Researchers measured ZnTe (F-43m, zincblende) and found that its band gap is 2.39 eV.